[experimental] NiP2 (monoclinic): unit cell = a = 6.366 Å, b = 5.615 Å, c = 6.072 Å
[experimental] CaAl(PO4)(OH)2(H2O) (foggite, orthorhombic): unit cell = a = 9.264 Å
[experimental] HfSe2: unit cell = c = 6.149 Å
[experimental] CuGa0.25In0.75S1.5Se0.5 (F-43m, film, sphalerite, cubic sphalerite subcell, spray pyrolysis): unit cell = a = 5.59 Å
[experimental] Fe0.72Pt0.28: unit cell = a = 3.749 Å
[experimental] CaHPO4 (triclinic): unit cell = a = 6.91 Å, b = 6.627 Å, c = 6.998 Å
[experimental] NbS2Cl2 (NbS2Cl2 type, monoclinic, F2/m setting, Z = 8): unit cell = a = 12.56 Å
[experimental] Dy2Ba4Cu7O15 (247, O15-delta): unit cell = a = 3.864 Å, b = 3.879 Å, c = 50.39 Å
[experimental] Rh2Al5 (P23, 1/0 cubic approximant): unit cell = a = 7.7 Å
[experimental] Cu2Se (berzelianite, cubic, 443 K): unit cell = a = 5.85 Å
[experimental] CdV2O6(H2O)4: unit cell = a = 13.606 Å, b = 10.496 Å, c = 7.182 Å
[experimental] ZrO2 (tetragonal, face-centred pseudo-fluorite cell): unit cell = a = 5.07 Å, c = 5.16 Å
[experimental] ZnPb(SCN)4 (orthorhombic): unit cell = a = 9.169 Å, b = 6.061 Å, c = 20.968 Å
[experimental] TmAl3 (Pm-3m, Cu3Au type): unit cell = a = 4.2 Å
[experimental] Ba3Sc(PO4)3 (I-43d, powder, eulytite): unit cell = a = 10.395 Å
[experimental] YbNi4B (P6/mmm, 298 K): unit cell = c = 6.905 Å
[experimental] Al2O3 (η, cubic): unit cell = a = 7.9 Å
[experimental] FeSn (hexagonal): unit cell = a = 5.292 Å, c = 4.44 Å
[experimental] B (α, rhombohedral, hexagonal axes): unit cell = a = 4.908 Å, c = 12.567 Å
[experimental] CaNa2P2O7(H2O)4 (canaphite): unit cell = a = 5.673 Å, b = 8.48 Å, c = 10.529 Å
[experimental] RhBr3 (AlCl3 type): unit cell = a = 6.27 Å, b = 10.85 Å, c = 6.35 Å
[experimental] Li2Fe1.26Ti0.37O3.63 (Fm-3m, rock-salt (B1)): unit cell = a = 4.142 Å
[experimental] Cu2CdSnTe4 (I-42m, stannite, 300 K): unit cell = a = 6.198 Å, c = 12.256 Å
[experimental] NH4CrF3 (I4/mcm, tetragonal distorted perovskite): unit cell = a = 6.232 Å, c = 7.954 Å
[experimental] Ga2Pd5 (Ga2Pd5 type): unit cell = a = 5.485 Å, b = 4.083 Å, c = 18.396 Å
[experimental] AlO(OH) (diaspore): unit cell = a = 4.401 Å, b = 9.421 Å, c = 2.845 Å
[experimental] V3Ga (Pm-3n, Cr3Si type): unit cell = a = 4.83 Å
[experimental] GaAs (F-43m, zincblende, 298 K): unit cell = a = 5.646 Å
[experimental] ZrP (P63/mmc, β, γ'-MoC type): unit cell = a = 3.677 Å, c = 12.53 Å
[experimental] Li0.9770Al0.0167Fe0.9865PO4 (powder, olivine, Al-doped, trace Cr, carbon-coated): unit cell = a = 10.316 Å, b = 6.012 Å, c = 4.69 Å
[experimental] LaMnO3 (powder, orthorhombic perovskite, doubled monoclinic pseudo-cell (a = c), 8% of Mn as Mn4+, 298 K): unit cell = a = 7.876 Å, b = 7.658 Å, c = 7.876 Å
[experimental] La0.7Ca0.3MnO3 (perovskite, pseudo-cubic cell): unit cell = a = 3.867 Å